By experiment, one obtains for TiH2 a standard entropy of 29.1 J/(mol K).
By experiment, one obtains for Ag2SO3 a standard entropy of 158.16 J/(mol K).
Measurements on Ag2O2 yield a standard entropy of 117.15 J/(mol K).
Measurements on NaCN (298.15 K) yield a standard entropy of 118.47 J/(mol K).